Experimental results

La1.6Sm0.4(Zr0.7Ce0.3)2O7 (pyrochlore) | measured | thermal conductivity 0.781 W/(m K)
Na (at either 0 C or 20 C, 273 to 293 K) | measured | thermal conductivity 138 W/(m K)
Na (pure, 173.15 K) | measured | thermal conductivity 154.68 W/(m K)
ZnO | measured | thermal conductivity 50 W/(m K)
Na (298 K) | measured | thermal conductivity 133.53 W/(m K)
Hg (polycrystal, solid, 150 K) | measured | thermal conductivity 30 W/(m K)
Pt (73 K) | measured | thermal conductivity 77.9 W/(m K)
Cu10.5Ni1.0Zn0.5Sb4S13 (I-43m, tetrahedrite, lattice part, 723 K) | measured | thermal conductivity 0.4 W/(m K)
UO2 (ceramic, 0% porosity, 473 K) | measured | thermal conductivity 8.37 W/(m K)
Mg | measured | thermal conductivity 155.5 W/(m K)
MgO (ceramic, 673 K) | measured | thermal conductivity 16.3 W/(m K)
SiC (beta, CVD material, 298 K) | measured | thermal conductivity 250 W/(m K)
Sc2O3 (Ia-3, bixbyite) | measured | thermal conductivity 16.5 W/(m K)
Au (400 K) | measured | thermal conductivity 311 W/(m K)
SiO2 (amorphous, film, plasma-enhanced CVD, 298 K) | measured | thermal conductivity 1.4 W/(m K)
SiO2 (amorphous, fused silica, 88 K) | measured | thermal conductivity 0.6061 W/(m K)